Reported measurements

- CaAl2(OH)8(H2O)3.84 (P63/m, CAH10, X-ray density): density (lab-measured) 1.55 g/cm³
- PbClF (tetragonal, 298 K): density (lab-measured) 7.05 g/cm³